Laboratory data

CsNiBr3 (P63/mmc, for Ni, 293 K) by measurement -> effective paramagnetic moment 2.94 μB
VOCl2 (temperature-dependent moment, for V, 113 K) by measurement -> effective paramagnetic moment 0.95 μB
Gd2Fe3Si5 (P4/mnc, Sc2Fe3Si5 type, for Gd) by measurement -> effective paramagnetic moment 7.8 μB
AgF2 (reduced by antiferromagnetic coupling, for Ag) by measurement -> effective paramagnetic moment 1.07 μB